| composition | saturation magnetisation [T], experimental |
|---|---|
| Fe0.532Ni0.468 (fcc, 48 wt% Ni) | 1.6 |